Reported measurements

Pa | experimental | melting point 1568 °C
Na | experimental | melting point 97.3 °C
K2CO3 | experimental | melting point 893 °C
SnS2 (high-temperature form, congruent, high-temperature form stable with excess sulfur) | experimental | melting point 865 °C
MoSi2 (C11 tetragonal) | experimental | melting point 2050 °C
Eu5Ga3 (incongruent) | experimental | melting point 607 °C
HgI2 (yellow orthorhombic) | experimental | melting point 259 °C
SiO2 (α-tridymite (high-temperature, hexagonal), metastable melting) | experimental | melting point 1670 °C
Mg2SiO4 (Pnma, forsterite) | experimental | melting point 1897 °C
TiC (fcc metal lattice, interstitial carbon) | experimental | melting point 3200 °C
BiF3 | experimental | melting point 726.8 °C
CaUO3 (Sc2O3 type, incongruent) | experimental | melting point 1850 °C